Measured properties

| formula | unit cell, experimental |
|---|---|
| Ag5Pb14Sb21S48 (fizélyite, monoclinic, alternative axis setting) | a = 13.21 Å, b = 19.27 Å, c = 8.68 Å |
| Ca4(Si2B4O10(OH)6)(B3O4(OH)2)2 (howlite) | a = 12.82 Å, b = 9.351 Å, c = 8.608 Å |
| Na5Fe3F14 (P42212, γ) | a = 7.345 Å, c = 10.4 Å |
| K0.362Na0.188Ca0.45Al1.45Si2.55O8 (triclinic feldspar, K-exchanged natural plagioclase) | a = 8.297 Å, b = 12.936 Å, c = 7.143 Å |
| ThO2 (cubic) | a = 5.59 Å |
| K2NaBi(NO2)6 (J2_1 or related) | a = 10.88 Å |
| Tc2Al (I4/mmm, MoSi2 type) | a = 2.977 Å, c = 9.476 Å |
| Ge2Fe (I4/mcm, C16 type) | a = 5.911 Å, c = 5.001 Å |
| RbYP2O7 (NaFeP2O7 (I) type) | a = 7.705 Å, b = 10.947 Å, c = 8.662 Å |
| LuCrB4 (298 K) | b = 11.38 Å |
| Am (Fm-3m, α, fcc, above 769 C) | a = 4.894 Å |
| MgHo (cubic) | a = 3.758 Å |
| RbAlSi2O6 (analcime framework, tetragonal T2, anhydrous) | a = 13.2 Å, c = 13.6 Å |
| Rb2Pt4Se6 (powder, K2Pt4S6 type) | a = 7.35 Å, c = 20.2 Å |
| GaOCl (AlOCl type) | a = 5.653 Å, b = 8.328 Å, c = 5.081 Å |
| Tb0.95Y0.05Co3B2 (P6/mmm, 298 K) | a = 5.05 Å, c = 3.012 Å |